Reported measurements

V4O7 (triclinic, Andersson-Jahnberg cell, 120 K) by measurement -> unit cell a = 5.5 Å, b = 7 Å, c = 12.26 Å